Values from experiment

As measured, LiH (natural Li isotopes, adiabatic, 298 K) is found to have an elastic constant C12 of 14.85 GPa.
As measured, NaBr (300 K) is found to have an elastic constant C12 of 10.01 GPa.
Al72Pd19.5Mn8.5 (quasicrystal) was studied experimentally, and its elastic constant C12 equals 73 GPa.
As measured, Ni (298 K) is found to have an elastic constant C12 of 150 GPa.
As measured, Pb (adiabatic, 293 K) is found to have an elastic constant C12 of 42.29 GPa.
Mg2SiO4 (forsterite) was studied experimentally, and its elastic constant C12 equals 68 GPa.
Al (Fm-3m, fcc) was studied experimentally, and its elastic constant C12 equals 63 GPa.
KCl was studied experimentally, and its elastic constant C12 equals 7.5 GPa.
As measured, RbAg4I5 (adiabatic, 298 K) is found to have an elastic constant C12 of 9.34 GPa.
As measured, Th (Fm-3m, α, fcc, 240 K) is found to have an elastic constant C12 of 50.69 GPa.
Zn was studied experimentally, and its elastic constant C12 equals 31.51 GPa.
Pb (80 K) was studied experimentally, and its elastic constant C12 equals 44.8 GPa.